UO2SO4(H2O)3 (at 589 nm, middle principal value) by measurement -> refractive index 1.589
RbTiOPO4 (at 404.7 nm, greatest principal value, 298 K) by measurement -> refractive index 1.9972
Cu(IO3)2 (at 589 nm, β, least principal value) by measurement -> refractive index 1.9
VO2 (film, at 1540 nm, insulating state, below the transition, 298 K) by measurement -> refractive index 2.62
K2Pt(NO2)4Br2 (isomer with Br trans to NO2, greatest principal value) by measurement -> refractive index 1.906
NH4NO3 (at 589 nm, solid, least principal value, 298 K) by measurement -> refractive index 1.413
Ir (at 400 nm) by measurement -> refractive index 1.68
AlSb (at 1500 nm, 300 K) by measurement -> refractive index 3.382